Experimental results

[experimental] Cu (commercially pure, 297 K): Young's modulus = 110 GPa
[experimental] MgAl2O4 (ceramic, spinel, sintered, 3-10% porosity): Young's modulus = 238 GPa
[experimental] NaI: Young's modulus = 22 GPa
[experimental] Fe0.65Ni0.35 (polycrystal, annealed, 36% Ni by weight): Young's modulus = 130 GPa
[experimental] Au (Fm-3m, fcc): Young's modulus = 79 GPa
[experimental] Mo3Si (Pm-3n, A15): Young's modulus = 295 GPa
[experimental] Sn (approximate): Young's modulus = 45 GPa
[experimental] ZrSiO4 (I41/amd, zircon, 298 K): Young's modulus = 230 GPa
[experimental] V (zero-hydrogen intercept of linear fit to V-H alloys, 298 K): Young's modulus = 126 GPa
[experimental] ZnSe: Young's modulus = 67 GPa
[experimental] ZrB2 (P6/mmm, hexagonal, orientation average from single-crystal elastic constants): Young's modulus = 495 GPa
[experimental] Mg (P63/mmc, polycrystal, hcp, annealed sheet): Young's modulus = 45 GPa
[experimental] SmS (Fm-3m, NaCl type, along [100]): Young's modulus = 125 GPa
[experimental] Mo (Im-3m, bcc): Young's modulus = 328 GPa
[experimental] AlN (ceramic, dense, 298 K): Young's modulus = 308 GPa
[experimental] SiO2 (amorphous, 298 K): Young's modulus = 73 GPa
[experimental] Pt (polycrystal, wire): Young's modulus = 170 GPa
[experimental] Ca (low reliability, 293 K): Young's modulus = 20 GPa
[experimental] Al2O3 (density 3850 kg/m3, read from graph, 298 K): Young's modulus = 360 GPa
[experimental] Si3N4 (ceramic, fully dense, pressureless sintered after nitridation (NPS), 298 K): Young's modulus = 300 GPa
[experimental] ZrB2: Young's modulus = 540 GPa
[experimental] Mg (polycrystal, sintered and slightly porous, reads low): Young's modulus = 42 GPa
[experimental] SiC (ceramic, dense sintered, 1% open porosity): Young's modulus = 390 GPa
[experimental] Hf (hcp, 293 K): Young's modulus = 140 GPa